- S: melting point (experimental) 112 °C
- ZrBe2: melting point (experimental) 1200 °C
- Nb2O5: melting point (experimental) 1485 °C
- Ta2C: melting point (experimental) 3500 °C
- LiAlCl4 (incongruent): melting point (experimental) 143.5 °C
- Al2O3 (whisker): melting point (experimental) 2080 °C
- Fe3O4 (magnetite): melting point (experimental) 1595 °C
- LaC2: melting point (experimental) 2365 °C
- Sn (β): melting point (experimental) 231.9 °C
- CdTe (F-43m, zincblende): melting point (experimental) 1105 °C
- ZrF4 (monoclinic): melting point (experimental) 932 °C
- CdIn6Se10 (incongruent (peritectic)): melting point (experimental) 850 °C
- Ni5P4 (Ni5P4 type, incongruent): melting point (experimental) 870 °C
- Ce2O3: melting point (experimental) 2040 °C
- K5As3O10 (metastable; ordinarily decomposes at 630 C): melting point (experimental) 650 °C
- CrSi2: melting point (experimental) 1490 °C
- RbSnPS4: melting point (experimental) 560 °C
- Cu2FeSnTe4 (orthorhombic, congruent): melting point (experimental) 662.4 °C
- Ti (liquidus, commercially pure grade 2): melting point (experimental) 1665 °C
- PbO (β (orthorhombic)): melting point (experimental) 900 °C
- U (depleted uranium): melting point (experimental) 1132 °C
- Al2Se3 (B4 type): melting point (experimental) 950 °C
- KSc3(SO4)5 (α, incongruent): melting point (experimental) 890 °C
- P (α-white (cubic)): melting point (experimental) 44.1 °C
- Gd3Sc2Al3O12 (Nd-doped laser crystal): melting point (experimental) 1900 °C
- Ca3(PO4)2 (phosphorite): melting point (experimental) 1730 °C
- CaBr2(H2O)6: melting point (experimental) 33.5 °C
- Tl2HgGeSe4 (tetragonal, congruent): melting point (experimental) 489 °C
- GeSe: melting point (experimental) 670 °C
- HfN (fcc): melting point (experimental) 3380 °C
- Fe2Si (hexagonal, congruent): melting point (experimental) 1212 °C
- CsV(SO4)2(H2O)12 (cubic): melting point (experimental) 82 °C